Laboratory data

Experiment gives Al2O3 (ceramic, hR10, >99% purity) a Young's modulus of 360 GPa.

Experiment gives Sm (as-cast, from stress-strain curve) a Young's modulus of 55 GPa.

Experiment gives Sb (rhombohedral) a Young's modulus of 54.9 GPa.

Experiments find that Ti (polycrystal, 99.9% iodide titanium) has a Young's modulus of 110 GPa.